[measured] NaCl (halite, 673 K): thermal conductivity = 2.08 W/(m K)
[measured] BP: thermal conductivity = 540 W/(m K)
[measured] SiC (ceramic, hot pressed, 1273 K): thermal conductivity = 45 W/(m K)
[measured] SiC (CVD material): thermal conductivity = 325 W/(m K)
[measured] Tl5Te3 (polycrystal, In5Bi3 type, lattice part, hot-pressed, approximate): thermal conductivity = 1 W/(m K)
[measured] Y2O3 (Ia-3, cubic, 323 K): thermal conductivity = 9.8 W/(m K)
[measured] Gd3Sc2Al3O12 (120 K): thermal conductivity = 8.5 W/(m K)
[measured] Al (99% pure, 173.15 K): thermal conductivity = 209.34 W/(m K)
[measured] Al2O3 (sapphire, 573 K): thermal conductivity = 16.3 W/(m K)
[measured] Bi2Te3 (n-type, 3e17 cm-3 at 77 K, 150 K): thermal conductivity = 3.5 W/(m K)
[measured] AgBr (273 K): thermal conductivity = 1.05 W/(m K)
[measured] UAl3 (material prepared by melting): thermal conductivity = 8.4 W/(m K)
[measured] SiO2 (quartz, 773 K): thermal conductivity = 3.5 W/(m K)
[measured] InAs (F-43m, 500 K): thermal conductivity = 15 W/(m K)
[measured] TiC0.95 (95 K): thermal conductivity = 28 W/(m K)
[measured] U (700 K): thermal conductivity = 33.9 W/(m K)
[measured] NdP5O14 (monoclinic I, along c): thermal conductivity = 1.4 W/(m K)
[measured] C (polycrystal, graphite, 373 K): thermal conductivity = 178 W/(m K)
[measured] Ti1.008S2 (polycrystal, lattice part, in-plane direction of sintered sample, in the basal plane, 660 K): thermal conductivity = 1.8 W/(m K)
[measured] Nb (Im-3m, bcc, 873 K): thermal conductivity = 65.3 W/(m K)
[measured] Zr (298 K): thermal conductivity = 21 W/(m K)
[measured] Pb (solid at melting point, 600 K): thermal conductivity = 30.5 W/(m K)
[measured] C (diamond, 300 K): thermal conductivity = 2320 W/(m K)
[measured] BeO (1573 K): thermal conductivity = 15.9 W/(m K)